Task: give the experimental result for Zn(ClO4)2(H2O)6 (H4_11 type).
Answer: unit cell a = 15.55 Å, c = 5.21 Å

Task: give the experimental result for FeTiF6 (R-3, LiSbF6 type).
Answer: unit cell a = 5.31 Å, c = 13.6 Å

Q: What unit cell has been measured for GaAs (film, low-temperature-grown (LT-GaAs))?
A: a = 5.657 Å.

Q: What unit cell has been measured for EuBa2Cu3O7 (orthorhombic 123)?
A: a = 3.843 Å.

Q: What unit cell has been measured for Mo2N (γ, cubic)?
A: a = 4.163 Å.

Task: give the experimental result for MoSi2 (I4/mmm, C11b).
Answer: unit cell a = 3.202 Å

Q: What unit cell has been measured for Np (orthorhombic)?
A: a = 4.73 Å, b = 4.89 Å, c = 6.66 Å.

Task: give the experimental result for TbFeSi (P4/nmm, PbFCl type).
Answer: unit cell a = 3.984 Å, c = 6.751 Å

Q: What unit cell has been measured for Mn2TiO4 (P4122, ceramic, tetragonal 1:1 ordered spinel, slowly cooled; axes of pseudocubic spinel cell, not primitive cell)?
A: a = 8.74 Å, c = 8.58 Å.

Q: What unit cell has been measured for MnS2 (Pa-3, pyrite, 343 K)?
A: a = 6.108 Å.

Task: give the experimental result for Ca(Er0.5Ta0.5)O3 (monoclinic).
Answer: unit cell a = 4.02 Å, b = 4.01 Å, c = 4.02 Å

Q: What unit cell has been measured for ThC2 (monoclinic)?
A: b = 4.24 Å.

Q: What unit cell has been measured for Ca2Mg5Si8O22(OH)2 (tremolite)?
A: a = 9.84 Å, b = 18.02 Å, c = 5.27 Å.

Q: What unit cell has been measured for Y3Ni13B2 (P6/mmm, 298 K)?
A: a = 4.952 Å.

Q: What unit cell has been measured for Li0.5Mn0.5Cl1.5 (R-3m, powder, rhombohedral, hexagonal axes, 298 K)?
A: a = 3.702 Å, c = 17.559 Å.

Q: What unit cell has been measured for LaSi2 (I41/amd, Cc (ThSi2 type))?
A: a = 4.318 Å, c = 13.84 Å.

Task: give the experimental result for InGaMnO4 (R-3m, (1,1)-type).
Answer: unit cell c = 26.52 Å

Task: give the experimental result for Sr2Al6O11 (300 K).
Answer: unit cell a = 21.914 Å, b = 4.884 Å, c = 8.404 Å

Task: give the experimental result for Bi7In3Pb4S18 (In partially substituted by Bi).
Answer: unit cell a = 21.021 Å, b = 4.014 Å, c = 18.898 Å

Task: give the experimental result for BaY0.5U0.5O3 ((NH4)3FeF6 type).
Answer: unit cell a = 8.69 Å

Task: give the experimental result for TiSi (B27 orthorhombic).
Answer: unit cell a = 3.611 Å, b = 4.96 Å

Q: What unit cell has been measured for La2S3 (α)?
A: b = 15.86 Å.

Q: What unit cell has been measured for NpCr2Ge2 (I4/mmm, ThCr2Si2 type)?
A: a = 3.909 Å.

Task: give the experimental result for CeB4 (P4/mbm, UB4 type).
Answer: unit cell a = 7.208 Å, c = 4.092 Å